{"formula": "SrTiO3 (conducting sample)", "source": "measured", "superconducting temperature [K]": 0.33}
{"formula": "V76Sb24 (Pm-3n, A15)", "source": "measured", "superconducting temperature [K]": 0.8}
{"formula": "TaNb2HfZrTi (hot-press sintered)", "source": "measured", "superconducting temperature [K]": 7.9}
{"formula": "Tl2Ba2Ca3Cu4O12 (I4/mmm, tetragonal, unspecified oxygen excess delta)", "source": "measured", "superconducting temperature [K]": 114}
{"formula": "KHgC8 (stage 2 graphite intercalation compound)", "source": "measured", "superconducting temperature [K]": 1.9}
{"formula": "Nd1.85Ce0.15CuO3.98", "source": "measured", "superconducting temperature [K]": 21.4}
{"formula": "Bi2Sr2CuO6 (2201, ideal formula)", "source": "measured", "superconducting temperature [K]": 10}
{"formula": "SnTa3", "source": "measured", "superconducting temperature [K]": 6.2}
{"formula": "NbC", "source": "measured", "superconducting temperature [K]": 11.5}
{"formula": "LaFeAsO0.45F0.55 (tetragonal)", "source": "measured", "superconducting temperature [K]": 30}
{"formula": "Cu1.8Mo6S8 (Chevrel phase)", "source": "measured", "superconducting temperature [K]": 11}
{"formula": "La0.65Al0.35 (amorphous, melt-spun glass)", "source": "measured", "superconducting temperature [K]": 1.822}
{"formula": "Nb0.139Mo0.323Ru0.347Rh0.091Pd0.100 (hcp)", "source": "measured", "superconducting temperature [K]": 6.19}
{"formula": "H0.1Nb0.9 (cubic, bcc)", "source": "measured", "superconducting temperature [K]": 7.38}
{"formula": "Be (hcp)", "source": "measured", "superconducting temperature [K]": 0.026}
{"formula": "DyNi2B2C (approximate, zero field, warming after field cycle)", "source": "measured", "superconducting temperature [K]": 6.5}
{"formula": "Sn (natural isotopic composition)", "source": "measured", "superconducting temperature [K]": 3.729}
{"formula": "Ba0.6K0.4BiO3 (Pm-3m, cubic perovskite, approximate)", "source": "measured", "superconducting temperature [K]": 30}
{"formula": "Y2Ba4Cu7O15 (polycrystal, Y247, oxygen content 15-delta)", "source": "measured", "superconducting temperature [K]": 85}
{"formula": "Tl2Ba2Ca2Cu3O10 (perovskite layers)", "source": "measured", "superconducting temperature [K]": 128}
{"formula": "LaBa2Cu3O7 (orthorhombic 1-2-3, zero resistance)", "source": "measured", "superconducting temperature [K]": 92}
{"formula": "Tl7Sb2 (half of normal resistance lost)", "source": "measured", "superconducting temperature [K]": 5.2}
{"formula": "Y2O2Bi (polycrystal, nominal O content 1.5 per formula, excess O incorporated)", "source": "measured", "superconducting temperature [K]": 2.02}
{"formula": "FeTe0.8S0.2 (P4/nmm, tetragonal, zero resistance)", "source": "measured", "superconducting temperature [K]": 7.8}